compound, source, activation energy of diffusion [eV]
"AlSb (for Zn, 933 to 1133 K)", experimental, 1.93
"Fe (γ, for Fe)", experimental, 2.9444
"Pb (fcc, for Pb)", experimental, 1.13
"Nb (above 250 K, for H)", experimental, 0.11
"Ge (electronically intrinsic, for Sb, 873 to 1193 K)", experimental, 2.55
"In (tetragonal, self-diffusion, for In)", experimental, 0.81
"TiO2 (P42/mnm, rutile, for O, 983 to 1573 K)", experimental, 2.6
"CsBr (for Cs, 593 to 823 K)", experimental, 1.54
"Cu (overall self-diffusion, for Cu)", experimental, 2.19
"CdSe (condition labelled II, undefined, for Cd, 873 to 1173 K)", experimental, 2.18
"CdTe (effective, at Cd pressure P(Cd, c.s.), for Ge, 903 to 1203 K)", experimental, 2.07
"Ti (Im-3m, β, above about 1200 C, for Ta)", experimental, 3.209